Values from experiment

## Al (Fm-3m, fcc, for Al)
Experimental results
diffusion prefactor D0: 0.1 cm²/s

## Ni (chemical interdiffusion, 0-0.93 mol% Mo, for Mo, 1423 to 1673 K)
Experimental results
diffusion prefactor D0: 3 cm²/s

## Co0.433Ni0.567 (polycrystal, contains 0.1-0.2 Mg, for Co)
Experimental results
diffusion prefactor D0: 0.52 cm²/s

## ZnS (for Cu, 523 to 1473 K)
Experimental results
diffusion prefactor D0: 0.00043 cm²/s

## Zn (P63/mmc, hcp, self-diffusion, for Zn, in the basal plane)
Experimental results
diffusion prefactor D0: 0.18 cm²/s

## Mg1.86Fe0.14SiO4 (olivine, Fe-Mg interdiffusion, for Fe, along b, 1473 to 1673 K)
Experimental results
diffusion prefactor D0: 0.44 cm²/s

## Cu2O (at oxygen pressure 5e-4 atm, for O, 1085 to 1316 K)
Experimental results
diffusion prefactor D0: 5.47e-05 cm²/s

## Cu (Fm-3m, fcc, second term of two-exponential fit, for Cu, 573 to 1334 K)
Experimental results
diffusion prefactor D0: 4.5 cm²/s

## GaSb (for Cu)
Experimental results
diffusion prefactor D0: 0.0047 cm²/s

## Cu (for Cu)
Experimental results
diffusion prefactor D0: 0.6 cm²/s

## Pb0.95Sn0.05 (polycrystal, for Ag, 423 to 573 K)
Experimental results
diffusion prefactor D0: 0.048 cm²/s

## Fe (fcc, for Fe)
Experimental results
diffusion prefactor D0: 0.22 cm²/s

## Si (intrinsic, double-negative-vacancy component, for P)
Experimental results
diffusion prefactor D0: 44 cm²/s

## Ni0.842Mn0.148Sn0.01 (for Mn)
Experimental results
diffusion prefactor D0: 0.55 cm²/s

## Zr (polycrystal, β, for U, 1173 to 1338 K)
Experimental results
diffusion prefactor D0: 0.00057 cm²/s

## PdH0.69 (α', corrected for concentration dependence of chemical potential, for H, 273 to 333 K)
Experimental results
diffusion prefactor D0: 0.011 cm²/s